Reported measurements

formula, source, Schottky barrier for electrons [eV]
"Si ((111) face, type A epitaxial interface, with Al)", measured, 0.71